- NbC0.88 (ordered, ordered carbon vacancies, 300 K): heat capacity (experimental) 35 J/(mol K)
- Co (288 to 373 K): heat capacity (experimental) 25 J/(mol K)
- Th (298.15 K): heat capacity (experimental) 27 J/(mol K)
- Zr (hcp, 298 K): heat capacity (experimental) 25 J/(mol K)